TlTiOPO4 (along c, 298 K) | measured | static permittivity 20
Si3N4 (amorphous) | measured | static permittivity 7.5
Nd2O3 (film, thermally deposited) | measured | static permittivity 10.2
LiNbO3 (128° rotated Y-cut, X-propagation SAW substrate) | measured | static permittivity 35
Ba8Ta6ZnO24 (ceramic, microwave frequency) | measured | static permittivity 29
LiGaO2 (unclamped, along b, 298 K) | measured | static permittivity 6
PbZr0.55Ti0.45O3 (film, mixed [111]/[100] orientation, metalorganic decomposition film) | measured | static permittivity 1080
LiNbO3 (trigonal, constant stress, along a) | measured | static permittivity 84.6
KIO4 (I41/a, polycrystal, scheelite structure, 298 K) | measured | static permittivity 5.09
H2O (ice, low-frequency limit, along c, 253 K) | measured | static permittivity 98
PbZn0.0667Nb0.1333Zr0.4Ti0.4O3 (ceramic, perovskite, doped with 0.8 wt% CoCO3, sintered at 1100 C) | measured | static permittivity 1759
YSmBaZnO5 (at 9.9 GHz) | measured | static permittivity 15.85
TiO2 (P42/mnm, powder, rutile, powder average, approximate) | measured | static permittivity 114
BN (from infrared measurement, 298 K) | measured | static permittivity 7.1
TlBr (1 kHz to 10 MHz, 298 K) | measured | static permittivity 30
Sm2BaCuO5 (Pnma, ceramic, microwave frequency) | measured | static permittivity 16.5
Si3N4 (microwave) | measured | static permittivity 7
Pb0.5Ca0.5Fe0.5Nb0.5O3 (ceramic, perovskite, at microwave frequencies) | measured | static permittivity 104
Al2O3 (ceramic, 99% alumina, at 10 GHz, 298 K) | measured | static permittivity 9
Pb0.8Ca0.2Zr0.8Fe0.1Nb0.1O3 (ceramic, microwave frequency) | measured | static permittivity 336
BeO (ceramic, at 1 MHz, 99.5% pure, dense ceramic, 298 K) | measured | static permittivity 6.4
YErBaCuO5 (ceramic, at 10.6 GHz) | measured | static permittivity 13.3
NH4H2PO4 (along c, 298 K) | measured | static permittivity 15.5
Al2O3 (ceramic, 99.5% alumina microwave substrate) | measured | static permittivity 10